Reported measurements

Experiments find that K4Mn(CN)6 has a Curie-Weiss temperature of -18 K.

Experiment gives Pt2F6 (R-3, LiSbF6 type) a Curie-Weiss temperature of 18 K.

Experiment gives Gd (film, (0001) face, two-monolayer film on W(110)) a Curie-Weiss temperature of 280 K.

Experiment gives PrCoO3 (powder, fit below 190 K) a Curie-Weiss temperature of -35 K.

Experiment gives Fe2O3 (amorphous, film, sample with Néel temperature 80 K) a Curie-Weiss temperature of -200 K.

Experiments find that NaV2O4 (Pnma, CaFe2O4 type, Curie-Weiss fit above 180 K, field 5.87 T in ab plane) has a Curie-Weiss temperature of 96 K.

Experiments find that KMnF3 has a Curie-Weiss temperature of -202 K.

Experiments find that Na5Fe2CoF14 (chiolite type) has a Curie-Weiss temperature of -100 K.

Experiment gives Dy (polycrystalline average) a Curie-Weiss temperature of 151 K.

Experiments find that KMn0.905Ni0.095F3 (fitted above 450 K) has a Curie-Weiss temperature of -164 K.

Experiments find that Ni0.9111Cu0.0379Si0.0510 (fcc, modified Curie-Weiss fit with Pauli term) has a Curie-Weiss temperature of 365 K.

Experiment gives Ti0.99Mn0.01 (as-cast dilute alloy, Curie-Weiss fit with constant background term) a Curie-Weiss temperature of -2.2 K.

Experiments find that Ru2CrGe (Heusler) has a Curie-Weiss temperature of -193 K.

Experiments find that Er (along c) has a Curie-Weiss temperature of 62 K.

Experiment gives HoAs (Fm-3m, NaCl type) a Curie-Weiss temperature of 1 K.

Experiments find that ErMnO3 (hexagonal, Curie-Weiss fit above the Néel temperature TN1) has a Curie-Weiss temperature of -41.5 K.

Experiments find that MnY4S7 (C2/m, monoclinic, Y5S7 type) has a Curie-Weiss temperature of -20 K.

Experiment gives DyMn12 a Curie-Weiss temperature of -398 K.

Experiments find that CuCrTiS4 (Fd-3m, spinel) has a Curie-Weiss temperature of 0 K.

Experiment gives Nd2Co12P7 (P-6, polycrystal, Zr2Fe12P7 type, Co sublattice, two-sublattice Curie-Weiss fit above 180 K, for Co) a Curie-Weiss temperature of 144 K.

Experiments find that NdCo4P8Ge4 (Im-3, filled skutterudite) has a Curie-Weiss temperature of 0.38 K.

Experiments find that YbMnO3 (orthorhombic, sample from less pure solid-state precursor) has a Curie-Weiss temperature of -79 K.

Experiments find that HoMn12 (I4/mmm, ThMn12 type, from data above the Neel temperature) has a Curie-Weiss temperature of -8 K.

Experiment gives FeF2 (amorphous, film, Curie-Weiss fit, 21 K to room temperature) a Curie-Weiss temperature of 22 K.